KAlSi3O8 (orthoclase, listed as specific gravity) | experimental | density 2.6 g/cm³
PrCrO3 (perovskite, from unit-cell volume) | experimental | density 6.9 g/cm³
MnTiO3 | experimental | density 4.6 g/cm³
PuBr3 (298 K) | experimental | density 6.8 g/cm³
K2CuCl4(H2O)2 (mitscherlichite) | experimental | density 2.4 g/cm³
BN (P63mc, powder, wurtzite, X-ray density) | experimental | density 3.5 g/cm³
Cu2CdSnSe4 (tetragonal, calculated from lattice parameters) | experimental | density 5.8 g/cm³
CrCl3(H2O)6 (green, [Cr(H2O)4Cl2]Cl.2H2O, 298 K) | experimental | density 1.8 g/cm³
Ac2S3 | experimental | density 6.8 g/cm³
Ba4Ga4GeSe12 (tetragonal, calculated from lattice parameters) | experimental | density 5.2 g/cm³
Na2LiFeSi6O15 (Cmce, emeleusite, calculated from cell) | experimental | density 2.8 g/cm³
Rb2Ge4Se10 (monoclinic) | experimental | density 4.3 g/cm³
CaB6 (theoretical density) | experimental | density 2.4 g/cm³
Pb2Ca7Si6O14(OH)10(SO4)2 (roeblingite, specific gravity) | experimental | density 3.4 g/cm³
Mg2SiO4 (Pnma, forsterite) | experimental | density 3.3 g/cm³
AlTlGeS4 (orthorhombic, calculated from X-ray cell) | experimental | density 4.2 g/cm³
CuSnCrS4 (cubic) | experimental | density 4.5 g/cm³
Pb5(VO4)3Cl (vanadinite, from specific gravity) | experimental | density 6.9 g/cm³
Al2(NH4)(PO4)2(OH)(H2O)2 (monoclinic, calculated from X-ray cell) | experimental | density 2.5 g/cm³
AlPO4 (berlinite) | experimental | density 2.6 g/cm³
RuTe2 (Pa-3, pyrite) | experimental | density 9.1 g/cm³
PbMoSeO6 (triclinic, calculated from X-ray cell) | experimental | density 6.1 g/cm³
CuPbAsS3 (seligmannite, calculated from X-ray cell) | experimental | density 5.4 g/cm³
Fe3C (Pnma, cohenite (cementite), natural mineral, some Ni and Co for Fe) | experimental | density 7.7 g/cm³
HfAl | experimental | density 9 g/cm³
BPO4 (quartz type) | experimental | density 3 g/cm³
Cd4HgS5 (orthorhombic, calculated from X-ray cell) | experimental | density 5.5 g/cm³
Ca2Al2SiO6(OH)2 (kamaishilite, X-ray density) | experimental | density 2.8 g/cm³
Al2O3 (ceramic, sintered, 99.5% purity) | experimental | density 3.9 g/cm³
N2H5N5 (solid) | experimental | density 1.6 g/cm³
Mn (I4/mmm, γ, tetragonal A6) | experimental | density 7.2 g/cm³
SiO2 (low cristobalite (called β in source)) | experimental | density 2.3 g/cm³